Laboratory data

ZnS (at 3 GHz, 295 K) by measurement -> refractive index 2.89
TiO2 (P42/mnm, at 780 nm, rutile, along c) by measurement -> refractive index 2.8
MgF2 (film, at 2000 nm, evaporated) by measurement -> refractive index 1.35
C (at 589 nm, 4-coordinate polymorph) by measurement -> refractive index 2.42
InAs (long-wavelength electronic limit) by measurement -> refractive index 3.44
PbF2 (at 650 nm) by measurement -> refractive index 1.7593
KAlSiO4 (at 589 nm, kaliophilite, hexagonal, in the basal plane) by measurement -> refractive index 1.532
LiB3O5 (at 500 nm, greatest principal value, 298 K) by measurement -> refractive index 1.62
GaP (at 375 nm) by measurement -> refractive index 4.252
Ge35.1S64.9 (amorphous, film, at 632.8 nm, unexposed film) by measurement -> refractive index 2.172
Ni (at 360 nm, 49.75° angle of incidence, magneto-optic measurement, 298 K) by measurement -> refractive index 1.52
MnCO3 (at 589 nm, rhodochrosite, least principal value) by measurement -> refractive index 1.597
SiC (at 589 nm, hexagonal, along c, 298 K) by measurement -> refractive index 2.69
CaFe0.7Mg0.3(SiO3)2 (at 589 nm, ferrosalite (monoclinic pyroxene), greatest principal value) by measurement -> refractive index 1.739
Na2CO3 (at 589 nm, greatest principal value, 298 K) by measurement -> refractive index 1.546
Mg3Si2O5(OH)4 (at 589 nm, clinochrysotile, least principal value) by measurement -> refractive index 1.569
Ca4Al2Fe2O10 (at 589 nm, brownmillerite, middle principal value) by measurement -> refractive index 2.01
Na6Mg(SO4)4 (at 589 nm, greatest principal value) by measurement -> refractive index 1.4893
SiO2 (at 589 nm, pigment) by measurement -> refractive index 1.55
ZnO (at 589 nm, zincite, in the basal plane) by measurement -> refractive index 2.004
AgInTe2 (I-42d, chalcopyrite) by measurement -> refractive index 3.4
Pb5(AsO4)3Cl (mimetite, greatest principal value) by measurement -> refractive index 2.135
TlI0.543Br0.457 (at 580 nm, 298 K) by measurement -> refractive index 2.624
Mn3Al2(SiO4)3 (at 589 nm, spessartine, natural mineral) by measurement -> refractive index 1.7991